Researchers measured NiSb (breithauptite, hexagonal) and found that its melting point is 1158 °C.
When MgAl2O4 (Fd-3m, spinel) is measured, the melting point is 2150 °C.
Researchers measured PbTe (Fm-3m, sodium chloride structure) and found that its melting point is 923 °C.
When HBO2 (P-43n, cubic, HBO2-I) is measured, the melting point is 236 °C.
Researchers measured Ba2TiSi2O8 (fresnoite, tetragonal) and found that its melting point is 1426 °C.
When KCl (Fm-3m, rock salt) is measured, the melting point is 778 °C.
Researchers measured MgCl2 and found that its melting point is 708 °C.
When Ta8ZrC9 is measured, the melting point is 3907 °C.
When HfC is measured, the melting point is 3982 °C.
Researchers measured Mo and found that its melting point is 2640 °C.
Researchers measured Ge (Fd-3m, diamond cubic) and found that its melting point is 941 °C.
Researchers measured Pd0.67Ag0.33 and found that its melting point is 1415 °C.
Researchers measured GeS2 and found that its melting point is 860 °C.
Researchers measured Tl2ZnCl4 and found that its melting point is 352 °C.
When ZrSi2 is measured, the melting point is 1620 °C.
When Ni (freezing point) is measured, the melting point is 1453 °C.